Measurements on Al (polycrystal, annealed, EC grade (1350) commercial-purity aluminium) yield a melting point of 660 °C.
Measurements on PCl4PCl4F2 (ionic, PCl4+ PCl4F2-) yield a melting point of 177 °C.
Measurements on ZnI2 (CdI2 type) yield a melting point of 446 °C.
Measurements on Pb5S2I6 (incongruent (peritectic)) yield a melting point of 418 °C.